Laboratory data

Measurements on ZrSO (average, coordination number 4, for Zr-S) yield a bond length of 2.63 Å.